composition, source, unit cell
"PtTe (P63/mmc, NiAs type (B8))", experimental, "a = 4.14 Å, c = 5.46 Å"
"Ba7.98Ga15.82Sn30.18 (I-43m, type-VIII clathrate, n-type, Sn flux, 300 K)", experimental, a = 11.596 Å
Mg3(BO3)2 (kotoite), experimental, "a = 5.42 Å, b = 8.44 Å, c = 4.52 Å"
"FePt (P4/mmm, L1_0)", experimental, "a = 3.85 Å, c = 3.7 Å"
ZnTm2S4 (orthorhombic), experimental, "a = 7.734 Å, b = 13.227 Å, c = 6.263 Å"
BaZrS3 (orthorhombic), experimental, a = 7.06 Å
Mg0.5NiFe(TeO3)3(H2O)4.5 (keystoneite), experimental, "a = 9.358 Å, c = 7.608 Å"
Ce3.66Ge4Y0.86 (defect Ce2Sc3Si4 type), experimental, "a = 7.754 Å, b = 14.99 Å, c = 7.918 Å"
"Mo5SiB2 (I4/mcm, Cr5B3 type (D8l))", experimental, "a = 6.01 Å, c = 11.03 Å"
"PbCd0.25Mn0.25Nb0.5O3 (perovskite, perovskite subcell, superstructure present)", experimental, a = 4.06 Å
"Ti (P63/mmc, powder, hcp, cold-pressed powder, residual stress)", experimental, "a = 2.92 Å, c = 4.67 Å"
"CoAs2 (arsenopyrite, 298 K)", experimental, a = 5.916 Å
TaON (ZrO2-type (monoclinic)), experimental, "a = 4.968 Å, b = 5.037 Å, c = 5.185 Å"
"LaF3 (P63cm, Z=6 supercell, 290 K)", experimental, a = 7.186 Å
ZrSiTe (tetragonal), experimental, a = 3.692 Å
"Li2Cu4GeCo4Sn12S32 (cubic, electrochemically lithiated)", experimental, a = 10.199 Å
Pb2As2S5 (dufrénoysite), experimental, b = 25.72 Å
"UN (Fm-3m, NaCl type)", experimental, a = 4.892 Å
"EuF2 (Fm-3m, fluorite)", experimental, a = 5.836 Å
"N2 (cubic, cryogenic solid)", experimental, a = 5.66 Å
BiTeBr, experimental, a = 4.266 Å
"Y3Co3Ni10B2 (P6/mmm, 298 K)", experimental, "a = 4.96 Å, c = 10.893 Å"
CaMgSi2O6 (diopside), experimental, "a = 9.746 Å, b = 8.899 Å, c = 5.251 Å"
"Ga2LiRh (Fm-3m, filled CaF2 type)", experimental, a = 6.007 Å